Laboratory data

According to lab measurements, CaB2O4 (III (orthorhombic), to phase IV, cubic; treatment at 900 C, 1173 K) has a transition pressure of 25 kbar.